Values from experiment

GaN (P63mc, wurtzite, GaN substrate) | lab-measured | elastic constant C33 381 GPa
Be (hexagonal) | lab-measured | elastic constant C33 354.2 GPa
CaMg(CO3)2 (dolomite, 298 K) | lab-measured | elastic constant C33 113 GPa
KH2PO4 (tetragonal, 298 K) | lab-measured | elastic constant C33 56.8 GPa
CsNiF3 (hexagonal) | lab-measured | elastic constant C33 64 GPa
Te (trigonal, 293 K) | lab-measured | elastic constant C33 76.4 GPa
U (α, adiabatic, 298 K) | lab-measured | elastic constant C33 267.1 GPa
Hf (298 K) | lab-measured | elastic constant C33 196.9 GPa
Ho (300 K) | lab-measured | elastic constant C33 81.1 GPa
Al2O3 | lab-measured | elastic constant C33 490.2 GPa
U (α, 298 K) | lab-measured | elastic constant C33 267.11 GPa
Be | lab-measured | elastic constant C33 349 GPa
ZnO (P63mc, wurtzite) | lab-measured | elastic constant C33 196 GPa
Cd (298 K) | lab-measured | elastic constant C33 51.4 GPa
SiO2 (α-quartz) | lab-measured | elastic constant C33 105.3 GPa
FeSiO3 (ferrosilite (orthorhombic pyroxene), 298 K) | lab-measured | elastic constant C33 175 GPa
LiNbO3 | lab-measured | elastic constant C33 242.4 GPa
ZnO (P63mc, film, wurtzite, film on Si substrate) | lab-measured | elastic constant C33 211 GPa
SiO2 (α-quartz, 293 K) | lab-measured | elastic constant C33 105.75 GPa
Fe2SiO4 (400 K) | lab-measured | elastic constant C33 234.7 GPa
Mg1.82Fe0.18SiO4 (olivine, 298 K) | lab-measured | elastic constant C33 233.8 GPa
AlN (P63mc, film, wurtzite, c-axis oriented, dc magnetron sputtered on Si3N4/Si(100)) | lab-measured | elastic constant C33 410 GPa
Zr (P63/mmc, hcp, 1073 K) | lab-measured | elastic constant C33 139.3 GPa
LiTaO3 (constant electric field) | lab-measured | elastic constant C33 279.8 GPa